By experiment, one obtains for ZnS (F-43m, at 589 nm, sphalerite, 286 K) a refractive index of 2.3695.
Measurements on SiO2 (amorphous, at 230.21 nm, fused silica, 299 K) yield a refractive index of 1.5203.
Measurements on NiSO4(H2O)7 (at 589 nm, least principal value, 298 K) yield a refractive index of 1.467.
By experiment, one obtains for Ca2Cu5Sb(AsO4)4(OH)6Cl(H2O)6 (C2/m, at 589 nm, richelsdorfite, greatest principal value) a refractive index of 1.799.
By experiment, one obtains for TlClO4 (at 589 nm, orthorhombic, least principal value) a refractive index of 1.6427.
Measurements on Na0.2Ca0.8Al1.8Si2.2O8 (at 589 nm, plagioclase (bytownite), greatest principal value) yield a refractive index of 1.576.
By experiment, one obtains for ZrSiO4 (at 589 nm, zircon, natural, 1.61 wt% HfO2, in the basal plane) a refractive index of 1.93.
By experiment, one obtains for Ba2NaNb5O15 (at 1064 nm, orthorhombic, tungsten bronze type, along c) a refractive index of 2.17.
By experiment, one obtains for CdTe (mid-range infrared, rounded) a refractive index of 2.7.
Measurements on La2(CO3)3(H2O)8 (at 589 nm, lanthanite, middle principal value) yield a refractive index of 1.587.
By experiment, one obtains for ZrO2 (film, at 550 nm, substrate 30 C, packing density 0.67) a refractive index of 1.97.
Measurements on Ca5(PO4)3F (P63/m, at 589 nm, fluorapatite, flux-grown, near stoichiometric, along c) yield a refractive index of 1.629.